Reported measurements

By experiment, one obtains for Cs2O (n-type layer, approximate) a work function of 0.6 eV.
By experiment, one obtains for Cu2O (Pn-3m, cuprite, approximate) a work function of 5 eV.
By experiment, one obtains for Sr (effective Richardson-Dushman value, from emission slope) a work function of 2.7 eV.
Measurements on Si yield a work function of 4.5 eV.
Measurements on LaB6 ((100) face, effective work function, 1600 K) yield a work function of 2.8 eV.
By experiment, one obtains for Ti a work function of 4.1 eV.
By experiment, one obtains for HfC (film, substoichiometric HfC1-x deposited on W and Ta, 1403 to 2133 K) a work function of 3.9 eV.
Measurements on Ga yield a work function of 4.4 eV.
By experiment, one obtains for LaB6 ((210) face, Richardson work function, clean face) a work function of 2.5 eV.
Measurements on Ru (P63/mmc, hcp) yield a work function of 4.7 eV.
Measurements on CrSi2 (approximate mid-value of reported values) yield a work function of 3.9 eV.
By experiment, one obtains for LaB6 ((111) face, clean, bulk B/La = 5.86, 298 K) a work function of 2.9 eV.
Measurements on Sn (value at 0 K) yield a work function of 4.4 eV.
By experiment, one obtains for Nb (Im-3m, (110) face, bcc) a work function of 4.8 eV.
By experiment, one obtains for ZrSi2 (1400 K) a work function of 3.2 eV.
By experiment, one obtains for C60 (film, 500 nm thick film on metal, bulk Fermi level alignment, unintentionally n-type) a work function of 4.4 eV.
Measurements on Cd (P63/mmc, polycrystal, hcp) yield a work function of 4.1 eV.
By experiment, one obtains for BaB6 (Richardson constant 16 A/cm2K2) a work function of 3.5 eV.
By experiment, one obtains for Ag (approximate value) a work function of 4.3 eV.
By experiment, one obtains for Hf (film, polycrystalline) a work function of 3.9 eV.
Measurements on MgO yield a work function of 4.7 eV.
By experiment, one obtains for Ti a work function of 4 eV.
By experiment, one obtains for Cu2O a work function of 5.2 eV.
By experiment, one obtains for Pb (value at 0 K) a work function of 4 eV.